Experimental results

formula & method & formation enthalpy [kJ/mol] \\
\hline
PbS (Fm-3m, galena, 298.15 K) & experiment & -97.71 \\
CdSe (α, third-law evaluation of vapour pressures, 298.15 K) & experiment & -142 \\
CaSO4 (anhydrous, 298 K) & experiment & -1434.1 \\
Al(OH)3 (298 K) & experiment & -1287 \\
CuSO4 (Pnma, orthorhombic, 298 K) & experiment & -771 \\
KMnO4 (298 K) & experiment & -813.91 \\
CsBr (298 K) & experiment & -394.8 \\
H3PO4 (crystalline, 298 K) & experiment & -1281 \\